Reported measurements

formula	Poisson's ratio (lab-measured)
As2Se3 (amorphous, 298 K)	0.294
Mn2SiO4 (isotropic, derived from measured elastic moduli, 500 K)	0.316